{"formula": "NdBa0.5Sr0.5Co1.8Cu0.2O5 (P4/mmm, tetragonal double perovskite, 2p1/2, Co3+ component, oxygen content 5+delta, for Co)", "source": "measured", "core-level binding energy [eV]": 793.1}
{"formula": "Au (4f7/2, for Au)", "source": "measured", "core-level binding energy [eV]": 83.7}
{"formula": "Ta (5p1/2, for Ta)", "source": "measured", "core-level binding energy [eV]": 42.2}
{"formula": "Lu (5p1/2, for Lu)", "source": "measured", "core-level binding energy [eV]": 33.7}